CaSO4(H2O)2 (gypsum, 293 K) by measurement -> heat capacity 187.4 J/(mol K)
Ce (β, 298 K) by measurement -> heat capacity 26.98 J/(mol K)
FeSi (298 K) by measurement -> heat capacity 49.2 J/(mol K)
Pr (298 K) by measurement -> heat capacity 26.53 J/(mol K)
C (diamond, 298 K) by measurement -> heat capacity 5.99 J/(mol K)
MnSiO3 (pyroxmangite, 298 K) by measurement -> heat capacity 86.63 J/(mol K)
Fe2O3 (haematite) by measurement -> heat capacity 103.9 J/(mol K)
Nb (polycrystal, bcc, 99.97 wt%, recrystallized) by measurement -> heat capacity 24.9 J/(mol K)
K2CrO4 (319 K) by measurement -> heat capacity 151.5 J/(mol K)
WO3 (α, 298 K) by measurement -> heat capacity 72.8 J/(mol K)
Hg2SO4 (298 K) by measurement -> heat capacity 133.05 J/(mol K)
Ce (column labelled Cv in source, 298 K) by measurement -> heat capacity 26.9 J/(mol K)
KF (300 K) by measurement -> heat capacity 48.96 J/(mol K)
Pd (mean over the temperature range, 273 to 373 K) by measurement -> heat capacity 26.4 J/(mol K)
Ni (electroformed) by measurement -> heat capacity 26.4 J/(mol K)
BaSO4 (Pnma, barite, 298 K) by measurement -> heat capacity 101.75 J/(mol K)